compound, source, birefringence
BaSO4 (barite), measured, 0.011
"KAlSi2O6 (I41/a, at 589 nm, leucite)", measured, 0.001
"CaSO4(H2O)2 (at 350 nm, gypsum, gamma minus alpha, 290 K)", measured, 0.0097
"Mn5(PO4)2(PO3OH)2(H2O)4 (at 589 nm, hureaulite)", measured, 0.012
"CaMg(CO3)2 (R-3, dolomite)", measured, 0.18
"NaAlSi2O6(H2O) (at 589 nm, analcite, anomalous, natural sample)", measured, 0.002
"CuAl4(SO4)(OH)12(H2O)3 (at 589 nm, chalcoalumite)", measured, 0.009
"CaZrAl9O15(BO3) (at 589 nm, painite)", measured, 0.029
Al(OH)3 (gibbsite), measured, 0.021
"Al2SiO5 (Pnma, sillimanite)", measured, 0.021
"BeMg3Al8O16 (taaffeite, natural gem)", measured, 0.004
"Sb2S3 (Pnma, at 656 nm, stibnite, difference of two measured principal indices)", measured, 0.22
"Mg(OH)2 (at 589 nm, brucite)", measured, 0.02
(NH4)3ScF6 (at 589 nm), measured, 0.005
CaBePO4(OH) (hydroxylherderite), measured, 0.03
"CaAl2Si3O10(H2O)3 (scolecite, approximate)", measured, 0.007
"Al2SiO5 (P-1, at 589 nm, kyanite)", measured, 0.012
"Al2SiO5 (Pnnm, at 589 nm, andalusite)", measured, 0.011
"Cs2Ni(SO4)2(H2O)6 (at 589 nm, monoclinic Tutton's salt)", measured, 0.0075
LaO(OH) (at 589 nm), measured, 0.006
K2MgSi5O12 (at 589 nm), measured, 0.002
"LiAlSi2O6 (at 589 nm, spodumene, natural gem mineral)", measured, 0.016
NaPO3(H2O)2 (at 589 nm), measured, 0.009
"Be3Al2Si6O18 (beryl, hydrothermal synthetic emerald, contains water)", measured, 0.004